- WC (3d5/2, for W): core-level binding energy (measured) 1807.7 eV
- Al (film, 2p, metallic Al in AlOxNy film, for Al): core-level binding energy (measured) 72.6 eV
- LiCl (1s, for Li): core-level binding energy (measured) 57.4 eV
- TiN (N 1s, for N): core-level binding energy (measured) 397 eV
- Pr (3d5/2, for Pr): core-level binding energy (measured) 928.8 eV
- HB (hydrogen boride sheets, B 1s, B-H bonding site, pristine sheets, for B): core-level binding energy (measured) 188.87 eV
- TiO2 (2p3/2, surface oxide on TiN and TiB2, C 1s at 284.6 eV, for Ti): core-level binding energy (measured) 458.6 eV
- Pd0.246Ag0.754 (3d5/2, for Ag): core-level binding energy (measured) 367.7 eV
- Tl2O (4f5/2, C1s at 285.0 eV, for Tl): core-level binding energy (measured) 122.1 eV
- RbF (4s, for Rb): core-level binding energy (measured) 29 eV
- Ta2O5 (4f5/2, for Ta): core-level binding energy (measured) 28.5 eV
- NH4Cl (solid, N 1s, referenced to C 1s = 284.6 eV, for N): core-level binding energy (measured) 401.8 eV
- Sc (2p3/2, for Sc): core-level binding energy (measured) 398.3 eV
- PbO2 (film, 1s, lattice oxygen component, electrodeposited non-stoichiometric coating, for O): core-level binding energy (measured) 529.01 eV
- BN (powder, hexagonal, 1s, bulk powder before exfoliation, for B): core-level binding energy (measured) 190.7 eV
- Au (4f7/2, used as energy calibration reference, for Au): core-level binding energy (measured) 84 eV
- C (amorphous, film, ta-C, 1s, peak centre, doped with 6.04 at% B, for C): core-level binding energy (measured) 284.5 eV
- ZnS (powder, 2p1/2, for S): core-level binding energy (measured) 162.87 eV
- TiO2 (film, Ti 2p main peak, photon energy 600 eV, relative to Fermi level, for Ti): core-level binding energy (measured) 459.5 eV
- Zn0.9Co0.1O (film, Co 2p3/2, nominal target composition, for Co): core-level binding energy (measured) 781.3 eV
- Co30Cr20Ni20Mo20Ti10 (film, 2p3/2, C 1s set to 284.6 eV, for Ti): core-level binding energy (measured) 455.02 eV
- KCa2Nb3O10 (powder, 2p1/2, C 1s reference at 285 eV, for Ca): core-level binding energy (measured) 349.9 eV
- MgO (1s, referenced to C 1s at 285.0 eV, for O): core-level binding energy (measured) 530.2 eV
- Cu2O (film, 2p3/2, MOCVD film, for Cu): core-level binding energy (measured) 932.7 eV
- Mg3V2O8 (powder, orthorhombic, 1s, V-O component, for O): core-level binding energy (measured) 530.1 eV
- Tl (4f7/2, for Tl): core-level binding energy (measured) 117.7 eV
- Pb(OH)2 (4f7/2, for Pb): core-level binding energy (measured) 138.4 eV
- NaAlSi3O8 (P-1, albite, 2p, natural mineral, for Al): core-level binding energy (measured) 74.65 eV
- Rh (3p1/2, for Rh): core-level binding energy (measured) 521 eV
- SbSI ((110) face, 3d3/2, C 1s at 284.5 eV, for Sb, 293 K): core-level binding energy (measured) 538 eV
- TeO2 (film, 3d5/2, for Te, 300 K): core-level binding energy (measured) 576.2 eV
- Al2O3 (amorphous, film, Al 2p, for Al): core-level binding energy (measured) 74.4 eV